Experiment gives Yb3S4 (orthorhombic) a unit cell of a = 12.81 Å, b = 12.97 Å, c = 3.84 Å.
Experiment gives Hf2Rh (Fd-3m, Ti2Ni type) a unit cell of a = 12.3 Å.
Experiment gives Np (β, tP4, above 280 °C) a unit cell of a = 4.896 Å, c = 3.387 Å.
Experiment gives Ni2(OH)3I (botallackite type) a unit cell of a = 5.547 Å, b = 6.386 Å, c = 6.417 Å.
Experiments find that Ba4.5Nd8BiTi18O54 (ceramic, subcell, ignoring doubled c) has a unit cell of c = 3.858 Å.
Experiment gives NaReO4 (I41/a, tetragonal) a unit cell of a = 5.373 Å, c = 11.763 Å.
Experiment gives CaSiO3 (parawollastonite) a unit cell of a = 15.42 Å, b = 7.32 Å, c = 7.07 Å.
Experiments find that RbCeS2 (R-3m, α-NaFeO2 type) has a unit cell of a = 4.246 Å, c = 22.8 Å.
Experiments find that Cr23C6 (cubic) has a unit cell of a = 10.638 Å.
Experiments find that Zn3N2 (Ia-3, C-rare earth (bixbyite)) has a unit cell of a = 9.743 Å.
Experiments find that K2Mo3O10 has a unit cell of a = 13.902 Å, b = 7.914 Å, c = 8.845 Å.
Experiments find that MgHg2 (C11) has a unit cell of a = 3.83 Å, c = 8.78 Å.
Experiments find that Tl0.5Pb0.5Sr2Ca0.8Y0.2Cu2O7 (P4/mmm) has a unit cell of a = 3.808 Å, b = 3.808 Å, c = 12.014 Å.
Experiment gives Mo2B5 (R-3m, hexagonal axes) a unit cell of a = 3 Å, c = 20.9 Å.
Experiments find that LuSi (TlI type) has a unit cell of a = 4.15 Å, b = 10.24 Å, c = 3.75 Å.
Experiments find that CuS has a unit cell of a = 3.8 Å, c = 16.43 Å.
Experiment gives Zr2ON2 (Ia-3, bixbyite) a unit cell of a = 10.139 Å.
Experiments find that Al2(OH)2GeO4 has a unit cell of a = 5.418 Å, b = 8.247 Å, c = 9.303 Å.
Experiments find that Ti3Sn0.2Al0.8C2 (P63/mmc, polycrystal, 312 MAX phase) has a unit cell of a = 3.089 Å, c = 18.603 Å.
Experiments find that Ce0.9Gd0.1Mn0.01O2 (Fm-3m, fluorite, oxygen-deficient, O2-delta) has a unit cell of a = 5.432 Å.
Experiments find that Ho(OH)2Cl (2s orthorhombic Ln(OH)2Cl type) has a unit cell of a = 6.22 Å, b = 3.63 Å, c = 12.59 Å.
Experiment gives YbPbTe2 (orthorhombic, existence of compound disputed) a unit cell of a = 4.76 Å, b = 9.64 Å, c = 11.28 Å.
Experiment gives Zr0.88Y0.24O2.12 (Fm-3m, cubic, typically 12% yttria) a unit cell of a = 5.148 Å.
Experiment gives LiCoPO4 (powder, olivine, hydrothermal from CoCl2, carbon-coated, annealed 700 C) a unit cell of a = 10.24 Å, b = 5.929 Å, c = 4.727 Å.